Reported measurements

When MnB2 (P6/mmm, AlB2 type) is measured, the saturation moment per atom is 0.063 μB.
Researchers measured ErCo3B2 (in 0.3 T field, 4.2 K) and found that its saturation moment per atom is 0.8 μB.
Researchers measured Fe0.823Cr0.177 and found that its saturation moment per atom is 1.7 μB.
When Fe0.89Cr0.11 (Im-3m, ferrite (bcc)) is measured, the saturation moment per atom is 2 μB.